Measured properties

| composition | reflectance [%], experimental |
|---|---|
| Cr (at 300 nm, bcc) | 67 |
| Pd1.99As0.81Bi0.2 (at 589 nm, R1 polarisation, natural mineral) | 54 |
| PbHgCu3BiSe5 (at 700 nm, petrovicite, R1, polished section) | 45 |
| KCl (at 1060 nm, 298 K) | 4 |
| Ag2HgS2 (P21/c, at 700 nm, imiterite, R1, lower of two polarised values) | 28 |